VSi2 has a bandgap of 0 eV. It is a metal. Y5Si3 is a metal, with no bandgap.